Values from experiment

Measurements on Si (p-type Si, with ZrSi2) yield a Schottky barrier for holes of 0.55 eV.
Measurements on Si ((111) face, p-type, H-terminated surface, liquid Hg contact, with Hg) yield a Schottky barrier for holes of 0.8 eV.
By experiment, one obtains for GaAs (Fermi level above valence maximum at interface, from Schottky barrier data, with Al) a Schottky barrier for holes of 0.62 eV.
By experiment, one obtains for Si ((111) face, single-crystalline epitaxial silicide, with ErSi2) a Schottky barrier for holes of 0.73 eV.
By experiment, one obtains for GaAs (p-type, with Ti) a Schottky barrier for holes of 0.56 eV.
Measurements on C (Fd-3m, (100) face, diamond, oxygen-terminated surface, with Zr) yield a Schottky barrier for holes of 0.9 eV.
By experiment, one obtains for Si3N4 (amorphous, film, with Au) a Schottky barrier for holes of 1.9 eV.
Measurements on Si ((111) face, p-type, cleaved surface, with Au) yield a Schottky barrier for holes of 0.34 eV.
Measurements on Si (p-type Si, with CoSi2) yield a Schottky barrier for holes of 0.43 eV.
Measurements on CuGaS2 (effective, ideality factor 1.21, with Ni) yield a Schottky barrier for holes of 0.6 eV.
Measurements on GaAs (5e+16 carriers per cm³, p-type, contact baked at 90-120 C only, with Au) yield a Schottky barrier for holes of 0.5 eV.
By experiment, one obtains for SiC (P63mc, (0001) face, 6H, p-type, interface formed at 400 C, with Cu) a Schottky barrier for holes of 1.6 eV.
By experiment, one obtains for Si (typical value, clean interface, zero field, with Ag, 300 K) a Schottky barrier for holes of 0.54 eV.
By experiment, one obtains for GaAs (p++ heavily doped, with Mo) a Schottky barrier for holes of 0.575 eV.
By experiment, one obtains for CuInSe2 ((011) face, chalcopyrite, approximate; reactive interface with metallic In formed, with Mo) a Schottky barrier for holes of 0.8 eV.
By experiment, one obtains for SiC (P63mc, 4H, p-type, after 500 C anneal, with Ti0.58W0.42) a Schottky barrier for holes of 1.66 eV.
By experiment, one obtains for Si (p-type, with Al) a Schottky barrier for holes of 0.57 eV.
Measurements on InAs (with Au, 77 K) yield a Schottky barrier for holes of 0.47 eV.
By experiment, one obtains for Si ((100) face, p-type Si, silicide is YbSi2-x, approximate, with YbSi2) a Schottky barrier for holes of 0.88 eV.
Measurements on Si ((100) face, epitaxial (100) silicide, 8-fold interface, 1x2 reconstructed, with CoSi2) yield a Schottky barrier for holes of 0.41 eV.
By experiment, one obtains for GaAs ((100) face, p-type, with Mg) a Schottky barrier for holes of 0.55 eV.
Measurements on Al0.48In0.52As (1.4e+16 carriers per cm³, p-type, with Au) yield a Schottky barrier for holes of 0.76 eV.
By experiment, one obtains for Si ((111) face, p-type Si, polycrystalline metal, with Mn) a Schottky barrier for holes of 0.85 eV.
Measurements on GaAs (p-type, with Fe) yield a Schottky barrier for holes of 0.6 eV.